compound & method & density [g/cm³] \\
\hline
Fe (300 K) & experiment & 7.872 \\
CdCe2S4 (I-43d, Th3P4 type, experimental density) & experiment & 5.24 \\
Co (Fm-3m, beta, fcc) & experiment & 8.72 \\
Bi2O3 (Fm-3m, δ, defect fluorite type, experimental density, 1023 K) & experiment & 8.68 \\